Values from experiment

- Ir (fcc): heat capacity (measured) 24.87 J/(mol K)
- MnF2 (298 K): heat capacity (measured) 67 J/(mol K)